Reported measurements

When Fe1.29Cr1.42Ti0.29O4 (Fd-3m, spinel) is measured, the magnetic order is ferrimagnetic. When K6Eu2Cd5Ge41 (type-I clathrate) is measured, the magnetic order is ferromagnetic.